As measured, Am (hcp (α), 293 K) is found to have a density of 14 g/cm³.